{"formula": "Ra (4d5/2, for Ra)", "source": "measured", "core-level binding energy [eV]": 603}
{"formula": "As2S4 (3d, for As)", "source": "measured", "core-level binding energy [eV]": 44.3}
{"formula": "Li2B4O7 (Li 1s, relative to Fermi level, corrected for charging, for Li, 623 K)", "source": "measured", "core-level binding energy [eV]": 56.7}
{"formula": "SiO2 (2p, C 1s at 284.8 eV, for Si)", "source": "measured", "core-level binding energy [eV]": 103.5}
{"formula": "Sb (3p1/2, for Sb)", "source": "measured", "core-level binding energy [eV]": 812}
{"formula": "MoSe2 (powder, Se 3d3/2, nanosheets about 20 nm thick, mixed 2H and 3R, for Se)", "source": "measured", "core-level binding energy [eV]": 55.3}
{"formula": "Mn2O3 (2p1/2, for Mn)", "source": "measured", "core-level binding energy [eV]": 652.9}
{"formula": "BiFeO3 (Fe 2p3/2, lightly Gd-doped sample, for Fe)", "source": "measured", "core-level binding energy [eV]": 710}
{"formula": "BiFeO3 (film, 2p3/2, fitted Fe3+ component, for Fe, 298 K)", "source": "measured", "core-level binding energy [eV]": 711.44}
{"formula": "Te (4d3/2, relative to Fermi level, for Te)", "source": "measured", "core-level binding energy [eV]": 41.8}
{"formula": "HgCl2 (4f5/2, ref Au 4f7/2 84.0 eV, for Hg)", "source": "measured", "core-level binding energy [eV]": 105.7}
{"formula": "Si3N4 (film, 2p, formed by N2+ bombardment of Si(100), for Si)", "source": "measured", "core-level binding energy [eV]": 101.9}
{"formula": "YF3 (3d5/2, for Y)", "source": "measured", "core-level binding energy [eV]": 159.7}
{"formula": "LiI (4s, for I)", "source": "measured", "core-level binding energy [eV]": 186.3}
{"formula": "Pd (3d5/2, relative to Fermi level, for Pd)", "source": "measured", "core-level binding energy [eV]": 334.9}
{"formula": "WS2 (W 4f7/2, for W)", "source": "measured", "core-level binding energy [eV]": 31.4}
{"formula": "CeO2 (film, 1s, Ce-O component, as-deposited film on stainless steel, for O)", "source": "measured", "core-level binding energy [eV]": 529.2}
{"formula": "CdS (film, S 2p3/2, relative to valence band maximum, for S)", "source": "measured", "core-level binding energy [eV]": 159.9}
{"formula": "W (4d3/2, for W)", "source": "measured", "core-level binding energy [eV]": 255.9}
{"formula": "BeO (1s, for Be)", "source": "measured", "core-level binding energy [eV]": 113.7}
{"formula": "Te (4p, unsplit, for Te)", "source": "measured", "core-level binding energy [eV]": 110}
{"formula": "Cu2S (2p3/2, for Cu)", "source": "measured", "core-level binding energy [eV]": 931.8}
{"formula": "TlF (4f7/2, for Tl)", "source": "measured", "core-level binding energy [eV]": 119.2}
{"formula": "B (1s, small crystallites in laser-ablation product, for B)", "source": "measured", "core-level binding energy [eV]": 186.4}
{"formula": "Y (3p3/2, for Y)", "source": "measured", "core-level binding energy [eV]": 298.8}
{"formula": "NaCl (2p, for Na)", "source": "measured", "core-level binding energy [eV]": 31.3}
{"formula": "ZnS (film, Zn 2p3/2, relative to valence band maximum, for Zn)", "source": "measured", "core-level binding energy [eV]": 1020.2}
{"formula": "CaWO4 (I41/a, scheelite, W 4f, C 1s at 284.8 eV, for W)", "source": "measured", "core-level binding energy [eV]": 35.31}
{"formula": "TiO2 (2p3/2, for Ti)", "source": "measured", "core-level binding energy [eV]": 458.5}
{"formula": "Bi (4d5/2, for Bi)", "source": "measured", "core-level binding energy [eV]": 440}
{"formula": "MoS2 (2H, 3d3/2, approximate, for Mo)", "source": "measured", "core-level binding energy [eV]": 232}
{"formula": "La (3d3/2, for La)", "source": "measured", "core-level binding energy [eV]": 852.9}